| Crystal | Bandgap (eV) |
|---|---|
| V2GeC | 0 |
| V11Ge8 | 0 |
| Hf5Ge3 | 0 |
| RbGeBr3 | 2.74 |